BaY2F8 (from specific heat at 1.5-25 K, calorimetric) | experimental | Debye temperature 389 K
Al (mean value fitted over the temperature range, calorimetric, 19 to 773 K) | experimental | Debye temperature 398 K